Experimental results

According to lab measurements, Tb0.95Y0.05Co3B2 (for Tb, 6.5 K) has an ordered moment of 5.07 μB.
According to lab measurements, Fe2As (P4/nmm, Fe I site, for Fe, 290 K) has an ordered moment of 1.28 μB.
In the laboratory, CsVI3 (P63/mmc, CsNiCl3 type, for V) shows an ordered moment of 1.64 μB.
In the laboratory, Ni2MnGa (Fm-3m, L2_1, extrapolated to 0 K, for Ni) shows an ordered moment of 0.24 μB.
In the laboratory, URhAl (P-62m, ZrNiAl type, for U) shows an ordered moment of 0.94 μB.
In the laboratory, Cr (Im-3m, bcc, approximate value, for Cr) shows an ordered moment of 0.4 μB.
In the laboratory, Co3O4 (Fd-3m, Co2+ site, for Co, 4.2 K) shows an ordered moment of 3.25 μB.
In the laboratory, HoSb (rock salt, for Ho) shows an ordered moment of 9.3 μB.
According to lab measurements, KMnF4 (low temperature, for Mn) has an ordered moment of 3.06 μB.
In the laboratory, UAsS (P4/nmm, ZrSiS type, for U) shows an ordered moment of 1.2 μB.
According to lab measurements, FeP (Pnma, MnP type, double helix, for Fe) has an ordered moment of 0.41 μB.
According to lab measurements, YbMo6S8 (Chevrel phase, on Yb3+ ions only, about half of the Yb, for Yb) has an ordered moment of 1.7 μB.
In the laboratory, FeRh (Pm-3m, B2, ferromagnetic state above the antiferromagnetic-ferromagnetic transition, for Rh) shows an ordered moment of 1 μB.
According to lab measurements, Ni0.9Cr0.1 (in 57.3 kOe, for Ni, 4.2 K) has an ordered moment of 0.1 μB.
In the laboratory, UPt3 (hexagonal, for U) shows an ordered moment of 0.02 μB.
In the laboratory, Mn (I-43m, α, site IV, low temperature, for Mn) shows an ordered moment of 0.25 μB.
In the laboratory, La(Fe0.91Al0.09)13 (Fm-3c, NaZn13 type, FeII site, for Fe) shows an ordered moment of 2.14 μB.
According to lab measurements, SeNiO3 (Pnma, powder, perovskite, for Ni, 2.3 K) has an ordered moment of 2.11 μB.
According to lab measurements, Fe7S8 (C2/c, monoclinic pyrrhotite, for Fe) has an ordered moment of 3.16 μB.
In the laboratory, KMnF3 (perovskite, for Mn) shows an ordered moment of 5 μB.
According to lab measurements, NaMnF4 (for Mn) has an ordered moment of 3.52 μB.
In the laboratory, Ni0.95Mn0.05 (in 20 kOe field, for Ni, 298 K) shows an ordered moment of 0.535 μB.
In the laboratory, Mn2VAl (Fm-3m, powder, L21, for Mn, 298 K) shows an ordered moment of 1.5 μB.
In the laboratory, NdMn2Si2 (for Mn) shows an ordered moment of 2.57 μB.